Reported measurements

In the laboratory, Pr (P63/mmc, α-dcph, commensurate order) shows a Néel temperature of 0.06 K. In the laboratory, Ca1.94Sr0.06RuO4 (Pbca, S-Pbca) shows a Néel temperature of 150 K. According to lab measurements, PrBa2Cu3O7 (orthorhombic RE-123, ordering of Pr spins, for Pr) has a Néel temperature of 17 K. According to lab measurements, Li0.5In0.5Cr2S4 has a Néel temperature of 27 K.